Cu₂MnSnSe₄ has an energy gap of 0.88 eV. MnB has no energy gap: it is a metal.